Measured properties

composition	refractive index (measured)
Ca3Al2O6(H2O)18 (at 589 nm, orthorhombic, middle principal value)	1.5